The band gap is 6.0 eV for Y₃Sc₂Al₃O₁₂ and 2.21 eV for CuAl0.5Ga0.5Se2.